formula	refractive index (experimental)
CsCl (at 538 nm)	1.644
PbSO4 (at 690.7 nm, anglesite, middle principal value, 291 K)	1.8723
Al4Ta3O13(OH) (at 589 nm, simpsonite, along c)	1.977
KI	1.67
PbCO3 (at 527 nm, cerussite, greatest principal value)	2.0934
CsI (Na-doped)	1.79
CaSO4(H2O)2 (at 434 nm, gypsum, least principal value)	1.5303
PbO (at 589 nm, orthorhombic, least principal value)	2.51
Tl2Mg(SO4)2(H2O)6 (at 589 nm, greatest principal value)	1.59
BaF2(HF) (at 589 nm, greatest principal value)	1.498
CdSe (at 1529.5 nm, hexagonal, 6mm, along c)	2.5059
Ba2NaNb5O15	2.26
HfO2 (film, ion-beam sputtered)	2.09
PbWO4 (at 589 nm, stolzite, mineral, anisotropic)	2.27
CaSO4(H2O)2 (at 589 nm, gypsum, greatest principal value)	1.531
BaCO3 (at 589 nm, witherite, least principal value)	1.521
CaSiO3 (at 589 nm, wollastonite, least principal value, 298 K)	1.616
KMnF3 (at 435.8 nm, cubic, 298 K)	1.4543
ZnSO4 (at 589 nm, zinkosite, greatest principal value)	1.67
PbF2 (Fm-3m, at 589.593 nm, β, 291.65 K)	1.7663
SiC (at 532.1 nm, along c)	2.7167
NH4Fe(SO4)2(H2O)12 (at 589.3 nm, 299 K)	1.4848
Al2O3 (at 694.3 nm, ruby, doped with 0.05 wt% Cr2O3, along c, 298 K)	1.755
(NH4)2Ca(SO4)2(H2O) (at 589 nm, koktaite, least principal value)	1.524